{"formula": "InP (semi-insulating substrate)", "source": "measured", "thermal conductivity [W/(cm K)]": 0.7}
{"formula": "Gd (hexagonal, 298 K)", "source": "measured", "thermal conductivity [W/(cm K)]": 0.088}
{"formula": "CdTe (solid near its melting point)", "source": "measured", "thermal conductivity [W/(cm K)]": 0.01}
{"formula": "C (Fd-3m, diamond, type I, provisional value, 373.2 K)", "source": "measured", "thermal conductivity [W/(cm K)]": 7.03}
{"formula": "C (Fd-3m, diamond, Type I, 150 K)", "source": "measured", "thermal conductivity [W/(cm K)]": 20}
{"formula": "MgSnO3 (bulk density 5.18 g/cm3, water absorption 0.26%, 357.3 K)", "source": "measured", "thermal conductivity [W/(cm K)]": 0.0761}
{"formula": "AlSb (298 K)", "source": "measured", "thermal conductivity [W/(cm K)]": 0.7}
{"formula": "GaP", "source": "measured", "thermal conductivity [W/(cm K)]": 0.8}
{"formula": "ThO2 (1600 K)", "source": "measured", "thermal conductivity [W/(cm K)]": 0.028}
{"formula": "ZnTe (300 K)", "source": "measured", "thermal conductivity [W/(cm K)]": 0.18}
{"formula": "Ce2S3 (resolidified from melt, 973 K)", "source": "measured", "thermal conductivity [W/(cm K)]": 0.007}
{"formula": "GaAs (undoped or lightly doped, 298 K)", "source": "measured", "thermal conductivity [W/(cm K)]": 0.54}
{"formula": "Pt (purity at least 99.9%, 1000 K)", "source": "measured", "thermal conductivity [W/(cm K)]": 0.748}
{"formula": "Au (purity at least 99.9%, 80 K)", "source": "measured", "thermal conductivity [W/(cm K)]": 3.52}
{"formula": "Sb2Te3 (lattice part, 298 K)", "source": "measured", "thermal conductivity [W/(cm K)]": 0.024}
{"formula": "ZnTe (solid near its melting point)", "source": "measured", "thermal conductivity [W/(cm K)]": 0.02}
{"formula": "Pt (1000 K)", "source": "measured", "thermal conductivity [W/(cm K)]": 0.781}
{"formula": "AlN (P63mc, ceramic, wurtzite, hot-pressed pure powder, 473 K)", "source": "measured", "thermal conductivity [W/(cm K)]": 0.301}
{"formula": "YLiF4 (tetragonal, Nd-doped laser crystal)", "source": "measured", "thermal conductivity [W/(cm K)]": 0.06}
{"formula": "MgAl2O4 (spinel, natural ruby spinel, Cr and Fe impurities, 82.62 K)", "source": "measured", "thermal conductivity [W/(cm K)]": 1.19}
{"formula": "Al2O3 (specimen density and purity not shown, 1553.2 K)", "source": "measured", "thermal conductivity [W/(cm K)]": 0.0502}
{"formula": "Be3Al2Si6O18 (P6/mcc, beryl, aquamarine variety, in the basal plane, 407.6 K)", "source": "measured", "thermal conductivity [W/(cm K)]": 0.0439}
{"formula": "Pb (at least 99.9% pure, 8 K)", "source": "measured", "thermal conductivity [W/(cm K)]": 3.2}
{"formula": "SiO2 (α-quartz, in the basal plane, 400 K)", "source": "measured", "thermal conductivity [W/(cm K)]": 0.047}
{"formula": "B4C (ceramic, hot-pressed, density 2.5 g/cm3, 673.2 K)", "source": "measured", "thermal conductivity [W/(cm K)]": 0.2}
{"formula": "C (Fd-3m, diamond, Type IIa, electrically insulating, 82 K)", "source": "measured", "thermal conductivity [W/(cm K)]": 116}
{"formula": "MnO (Verneuil-grown, unannealed, 84 K)", "source": "measured", "thermal conductivity [W/(cm K)]": 0.16}
{"formula": "Au (76 K)", "source": "measured", "thermal conductivity [W/(cm K)]": 3.5}
{"formula": "GaN (substrate)", "source": "measured", "thermal conductivity [W/(cm K)]": 2.3}
{"formula": "Pt0.848Ir0.152", "source": "measured", "thermal conductivity [W/(cm K)]": 0.23}
{"formula": "C (graphite, pyrolytic graphite, oriented crystallites, along c)", "source": "measured", "thermal conductivity [W/(cm K)]": 0.025}
{"formula": "Gd (P63/mmc, hcp, 300 K)", "source": "measured", "thermal conductivity [W/(cm K)]": 0.11}